Values from experiment

formula, source, static permittivity
"BN (ceramic, hot pressed, microwave frequency, 1073 K)", experimental, 4.28